Values from experiment

- Si (film, CVD coating on graphite, 298 K): Young's modulus (experimental) 120 GPa
- Sn (298 K): Young's modulus (experimental) 55 GPa
- Al2O3 (ceramic, pore-free): Young's modulus (experimental) 402.8 GPa
- Cu0.804Zn0.196 (20 wt% Zn): Young's modulus (experimental) 120 GPa
- Te (298 K): Young's modulus (experimental) 39.23 GPa
- Na6Si8O19 (amorphous): Young's modulus (experimental) 55.9 GPa
- Pd (polycrystal, pure, cast, 291 K): Young's modulus (experimental) 112.6 GPa
- HfO2 (film, ALD film 60-100 nm thick on silicon): Young's modulus (experimental) 220 GPa
- Al (tension, approximate or average value): Young's modulus (experimental) 71 GPa
- Al3Zr (tetragonal): Young's modulus (experimental) 196 GPa
- Cu: Young's modulus (experimental) 128.47 GPa
- AlN (298 K): Young's modulus (experimental) 345 GPa
- Ta0.7HfZrTi (polycrystal, as-cast, arc-melted): Young's modulus (experimental) 77 GPa
- Fe (electrolytic iron, 293 K): Young's modulus (experimental) 210 GPa
- Fe (Im-3m, bcc, ingot iron, along [111], 298 K): Young's modulus (experimental) 283 GPa
- Cu0.706Zn0.294 (polycrystal): Young's modulus (experimental) 103 GPa